FeAsSe possesses a bandgap of 0.6 eV.

V₃As is a metal, with no bandgap.